Experimental results

- Sb2S3 (stibnite, green light, along b): reflectance (experimental) 30 %
- Cr (film, at 400 nm): reflectance (experimental) 69 %
- Fe (at 563.5 nm): reflectance (experimental) 56 %
- Cu3SbS4 (I-42m, at 546 nm, famatinite, R1, minimum reflectance of bireflectant section, in air): reflectance (experimental) 24 %
- FeS2 (at 700 nm, marcasite, maximum): reflectance (experimental) 51 %
- Rh (film, at 550 nm, freshly deposited film, 298 K): reflectance (experimental) 78 %
- PbTeCl2 (at 700 nm, kolarite, R2, maximum): reflectance (experimental) 30 %
- PbCl2 (at 63000 nm, residual-ray band): reflectance (experimental) 43 %
- Cu3SbS4 (I-42m, at 580 nm, famatinite, R1, polished section): reflectance (experimental) 24 %
- Ir (at 2000 nm): reflectance (experimental) 87 %
- FeS2 (Pa-3, at 650 nm, pyrite): reflectance (experimental) 54 %
- CaWO4 (I41/a, at 650 nm, scheelite, polished mineral surface, in air): reflectance (experimental) 10 %
- Fe2TiO5 (pseudobrookite, visible white light, no single wavelength): reflectance (experimental) 15 %
- Cu31S16 (P21/c, at 700 nm, djurleite, R1, lower of two polarisation values): reflectance (experimental) 24 %
- Ni18Bi3AsS16 (at 589 nm, arsenohauchecornite, tetragonal, R1, lower of two polarised values): reflectance (experimental) 48 %
- Cs (at 680 nm): reflectance (experimental) 66 %
- Cu3SnS4 (I-42m, at 700 nm, kuramite, polished section, natural mineral with minor Fe and Zn): reflectance (experimental) 26 %
- Pt (film, at 5000 nm): reflectance (experimental) 95 %
- Pt (film, at 9000 nm, electrolytically deposited, normal incidence): reflectance (experimental) 95 %
- CoAsS (at 589 nm, cobaltite): reflectance (experimental) 51 %
- Ag (film, at 1500 nm, freshly evaporated): reflectance (experimental) 99 %